compound, source, saturation magnetisation [T]
"Ba3Zn2Fe24O41 (Z-type hexagonal ferrite, 293 K)", experimental, 0.39
Dy (0 K), experimental, 3.67
"Mn2.5Ga (I4/mmm, film, D0_22, on Cr (001), 300 K)", experimental, 0.314
Ni (85 K), experimental, 0.633
Fe (near 0 K), experimental, 2.1898
Dy (0 K), experimental, 3.833
Co75Si15B10 (amorphous), experimental, 0.7
"Co82P18 (amorphous, multilayered electrodeposit, average composition)", experimental, 0.65
"Yb3Fe5O12 (Ia-3d, garnet, 300 K)", experimental, 0.1554
TmFeO3 (weak ferromagnetism of canted antiferromagnet), experimental, 0.013999
"Y3Fe5O12 (garnet, 0 K)", experimental, 0.251
"Y1.8Eu0.2Gd0.5Tb0.5Al0.6Fe4.4O12 (Ia-3d, garnet, flux-grown)", experimental, 0.045
BaFe12O19 (M-type hexagonal ferrite), experimental, 0.42
BaFe12O19 (0 K), experimental, 0.71
Th2Fe14B (298 K), experimental, 1.25
"Mn57Ga43 (P4/mmm, film, L10, 30 nm sputtered on MgO(001), annealed at 500 C)", experimental, 0.603
YbFeO3 (weak ferromagnetism of canted antiferromagnet), experimental, 0.014288
Gd3Fe5O12 (0 K), experimental, 0.76
Dy (4.2 K), experimental, 3.8
Ni0.790Mo0.023Fe0.187, experimental, 0.88
"Fe (Im-3m, alpha (bcc), 99.99% purity, saturation induction, 298 K)", experimental, 2.158
"La0.7Sr0.3MnO3 (rhombohedral perovskite, low-temperature limit)", experimental, 0.704
Ni0.776Fe0.224, experimental, 1.08
"Fe72Al5Ga2P11C6B4 (amorphous, saturation induction)", experimental, 1.07